BaTiO3 (tetragonal, engineered neutral domains, domain size 60 um, along [111], 298 K) by measurement -> piezoelectric coefficient d33 241 pC/N
PbZr0.35Ti0.65O3 (film, approximate, film clamped by CaF2 substrate, field-induced strain, along c) by measurement -> piezoelectric coefficient d33 50 pC/N
K0.4753Na0.4903Ag0.0194Bi0.015Nb0.9312Sb0.0388Zr0.03O3 (ceramic, randomly oriented grains) by measurement -> piezoelectric coefficient d33 290 pC/N
La1.85Ce0.15Ti2O7 (ceramic, perovskite-layered, textured 71%, spark plasma sintered) by measurement -> piezoelectric coefficient d33 3.9 pC/N